Values from experiment

## ZnS (at 589.3 nm, uniaxial crystal, along c)
Experimental results
refractive index: 2.378

## Mg2UO2(CO3)3(H2O)18 (at 589 nm, bayleyite, greatest principal value)
Experimental results
refractive index: 1.5

## Si3N4 (amorphous, film, at 632.8 nm, PECVD film, hydrogen-containing)
Experimental results
refractive index: 2

## SiO2 (at 589 nm, stishovite, mean index)
Experimental results
refractive index: 1.806

## TlClO4 (at 589 nm, orthorhombic, least principal value)
Experimental results
refractive index: 1.6427

## BeMg3Al8O16 (at 589 nm, taaffeite, natural red gem, Cr-bearing, in the basal plane)
Experimental results
refractive index: 1.721

## ZnS (F-43m, sphalerite, visible)
Experimental results
refractive index: 2.368

## Mg0.74Fe0.26SiO3 (at 589 nm, orthopyroxene (hypersthene), least principal value)
Experimental results
refractive index: 1.692

## SiC (α)
Experimental results
refractive index: 2.55

## CdF2 (at 589 nm, 298 K)
Experimental results
refractive index: 1.56

## Al2O3 (R-3c, at 589.3 nm, corundum, along c, 293 K)
Experimental results
refractive index: 1.76

## CsBr (Pm-3m, n infinity, electronic long-wavelength limit)
Experimental results
refractive index: 1.669

## BaTiO3 (at 550 nm, tetragonal 4mm, along c)
Experimental results
refractive index: 2.4

## Lu2O3
Experimental results
refractive index: 1.93

## Na4P2O6(H2O)10 (at 589 nm, greatest principal value)
Experimental results
refractive index: 1.5036

## Mg2SiO4 (at 589 nm, olivine, mean index)
Experimental results
refractive index: 1.65

## AgBr (at 589 nm)
Experimental results
refractive index: 2.253

## SmCl3(H2O)6 (P2/c, at 589 nm, greatest principal value)
Experimental results
refractive index: 1.573

## MgAl2O4 (at 589 nm, spinel, mean index)
Experimental results
refractive index: 1.73

## Ir (at 1000 nm)
Experimental results
refractive index: 3.85

## Ca0.32Sr0.68SiO3 (at 589 nm, 75 wt% SrSiO3, least principal value)
Experimental results
refractive index: 1.602

## Na2B4O7(H2O)10 (at 589 nm, borax, greatest principal value)
Experimental results
refractive index: 1.4712

## LiNbO3 (at 633 nm, in the basal plane)
Experimental results
refractive index: 2.294

## Se (at 589 nm, isotropic form)
Experimental results
refractive index: 2.93